Values from experiment

TiC0.8 (maximum melting point in Ti-C system) | measured | melting point 3070 °C
Co2B (I4/mcm, tetragonal, CuAl2 type) | measured | melting point 1260 °C
Pt0.7472Ir0.2528 | measured | melting point 1840 °C
K4CuNb8O23 | measured | melting point 1050 °C